Measurements on SrFe2As2 (coincident structural and magnetic transition) yield a Néel temperature of 205 K.
By experiment, one obtains for CrN a Néel temperature of 282 K.
Measurements on NiO (fcc magnetic ion lattice) yield a Néel temperature of 525 K.
By experiment, one obtains for NiO (film, ultrathin, 5 monolayers on MgO) a Néel temperature of 295 K.
Measurements on LaFe12B6 (R-3m, SrNi12B6 type, peak in magnetization at 3 T) yield a Néel temperature of 36 K.
Measurements on DyFeO3 (orthorhombic, Fe sublattice ordering, hydrothermal sample) yield a Néel temperature of 645 K.
Measurements on KFeF3 yield a Néel temperature of 121 K.
By experiment, one obtains for DyCo2Si2 (I4/mmm, ThCr2Si2 type) a Néel temperature of 24 K.
By experiment, one obtains for SrMnO3 (Pm-3m, cubic perovskite) a Néel temperature of 233 K.
By experiment, one obtains for Fe3(PO3OH)4(H2O)4 a Néel temperature of 12 K.
By experiment, one obtains for CoVO3 (ilmenite type, triclinic) a Néel temperature of 142 K.
Measurements on CsNiF3 (P63/mmc) yield a Néel temperature of 2.7 K.